{"formula": "MnTe2 (ordering of the first kind, 4.2 K)", "source": "measured", "magnetic order": "antiferromagnetic"}
{"formula": "TmAu2 (long-period modulated moment)", "source": "measured", "magnetic order": "antiferromagnetic"}
{"formula": "Fe7S8 (ordered NiAs type)", "source": "measured", "magnetic order": "ferrimagnetic"}
{"formula": "Fe (nominally pure)", "source": "measured", "magnetic order": "ferromagnetic"}
{"formula": "YBaMn2O6 (A-site-ordered double perovskite)", "source": "measured", "magnetic order": "antiferromagnetic"}
{"formula": "SrFeO3 (perovskite, helical spin structure)", "source": "measured", "magnetic order": "antiferromagnetic"}
{"formula": "FeF3", "source": "measured", "magnetic order": "antiferromagnetic"}
{"formula": "TlCo2Se2 (I4/mmm, ThCr2Si2 type, helical along c, below 85 K)", "source": "measured", "magnetic order": "antiferromagnetic"}
{"formula": "Tb2Co7B3 (P6/mmm)", "source": "measured", "magnetic order": "ferrimagnetic"}
{"formula": "IrMn3", "source": "measured", "magnetic order": "antiferromagnetic"}
{"formula": "MnBi8Te13", "source": "measured", "magnetic order": "ferromagnetic"}
{"formula": "ErCrO3 (without illumination, 4.2 K)", "source": "measured", "magnetic order": "antiferromagnetic"}